Laboratory data

- MoO2 (3p1/2, minor Mo3+ component, for Mo): core-level binding energy (experimental) 410.9 eV
- NaI (4d5/2, for I): core-level binding energy (experimental) 51.9 eV
- Si (2s, substrate under ultrathin LaAlO3 film, for Si): core-level binding energy (experimental) 149.65 eV
- UO2 (4f7/2, for U): core-level binding energy (experimental) 380.4 eV
- Lu2O3 (film, O 1s, main oxide line, partly amorphous film, for O): core-level binding energy (experimental) 529.8 eV
- In (3p1/2, for In): core-level binding energy (experimental) 703.3 eV
- NaPdF4 (1s, first of two components, for F): core-level binding energy (experimental) 685.2 eV
- Sn3O4 (powder, triclinic, 1s, lattice oxygen component, C 1s at 284.8 eV, for O): core-level binding energy (experimental) 530.28 eV
- SiO2 (amorphous, film, 1s, thin oxide layer on Si(100), for O): core-level binding energy (experimental) 533.1 eV
- BaTi0.96Fe0.04O3 (P4mm, ceramic, tetragonal perovskite, 2p, higher-energy peak of doublet, for Fe): core-level binding energy (experimental) 725.88 eV
- ZnO (P63mc, powder, wurtzite, 2p3/2, for Zn): core-level binding energy (experimental) 1022 eV
- Pt (4f7/2, approximate, for Pt): core-level binding energy (experimental) 71.1 eV